## HgI2 (red, approximate value)
Experimental results
band gap: 2.2 eV

## CuGa0.75In0.25Se2 (film, chalcopyrite, spray-pyrolysed)
Experimental results
band gap: 1.35 eV

## In2S3 (298 K)
Experimental results
band gap: 2.28 eV

## GaSb (direct, at or near helium temperature, magnetoabsorption, 4 K)
Experimental results
band gap: 0.81 eV

## NaNbO3
Experimental results
band gap: 3.26 eV

## InSb (cubic, 298 K)
Experimental results
band gap: 0.17 eV

## Si (indirect, optical absorption, 298 K)
Experimental results
band gap: 1.09 eV

## Nd2O3
Experimental results
band gap: 4.4 eV

## GaP (zinc blende, indirect)
Experimental results
band gap: 2.26 eV

## Ga0.51In0.49P (direct, 298 K)
Experimental results
band gap: 1.86 eV

## CaGdAlO4 (I4/mmm)
Experimental results
band gap: 4.5 eV

## ZrSe3
Experimental results
band gap: 1.2 eV

## LiCl (Fm-3m, NaCl structure)
Experimental results
band gap: 9.4 eV

## CeOs4Sb12 (Im-3, filled skutterudite, NMR)
Experimental results
band gap: 0.03 eV

## Ne (solid)
Experimental results
band gap: 21.4 eV

## Cu2S (0 K)
Experimental results
band gap: 1.2 eV